Laboratory data

By experiment, one obtains for Zn3(PO4)2(H2O)4 (Pnma, at 589 nm, hopeite, Rhodesia, small 2V, greatest principal value) a refractive index of 1.582. By experiment, one obtains for LiNbO3 (at 632.8 nm, Li-deficient, along c) a refractive index of 2.203. By experiment, one obtains for MgF2 (film, visible) a refractive index of 1.35. Measurements on CaTiSiO5 (at 589 nm, sphene, mean of the principal indices) yield a refractive index of 1.96. Measurements on K2FeCl4(H2O)2 (at 589 nm, douglasite, monoclinic, treated as uniaxial, in the basal plane) yield a refractive index of 1.488. Measurements on LiNbO3 (average index, visible region) yield a refractive index of 2.25. By experiment, one obtains for KCl (Fm-3m, at 1584 nm, sylvite, relative to air, 288 K) a refractive index of 1.4765. Measurements on Na4CeTiPSi7O22(H2O)5 (at 589 nm, laplandite, single value for biaxial crystal) yield a refractive index of 1.584. Measurements on K2CuCl4(H2O)2 (at 431 nm, in the basal plane) yield a refractive index of 1.6642. By experiment, one obtains for CaSO4 (Cmcm, at 656.3 nm, anhydrite, middle principal value) a refractive index of 1.5731. By experiment, one obtains for Ca2(SO4)2(H2O) (at 589 nm, bassanite, greatest principal value) a refractive index of 1.57. Measurements on NiSO4(H2O)6 (at 431 nm, tetragonal, relative to air, in the basal plane) yield a refractive index of 1.5228. By experiment, one obtains for Na2Al2Si3O10(H2O)2 (at 671 nm, natrolite, middle principal value) a refractive index of 1.4763. By experiment, one obtains for NaBi(MoO4)2 (I41/a, at 589.2 nm, scheelite type, in the basal plane) a refractive index of 2.326. By experiment, one obtains for SiO2 (at 434.048 nm, quartz, in the basal plane, 293 K) a refractive index of 1.5539. By experiment, one obtains for Ca2Si2O6(H2O)3 (at 589 nm, crestmoreite, middle principal value) a refractive index of 1.603.